Laboratory data

Measurements on TlCl yield a melting point of 435 °C.

By experiment, one obtains for NiB (incongruent) a melting point of 1020 °C.

Measurements on CdSiO3 (monoclinic) yield a melting point of 1252 °C.

Measurements on CoAl2O4 (approximate) yield a melting point of 1970 °C.

Measurements on CaCl2(H2O) (incongruent) yield a melting point of 187 °C.

By experiment, one obtains for (Bi2O3)13(Cr2O3)2 a melting point of 930 °C.

By experiment, one obtains for HClO4(H2O)2 (solid) a melting point of -17.5 °C.

Measurements on GeI4 (cubic) yield a melting point of 146 °C.

By experiment, one obtains for LaC2 a melting point of 2438 °C.

Measurements on ZrRh3 yield a melting point of 1900 °C.

By experiment, one obtains for Fe3Si (BiF3 type (D03)) a melting point of 1300 °C.

Measurements on As2O3 (claudetite) yield a melting point of 315 °C.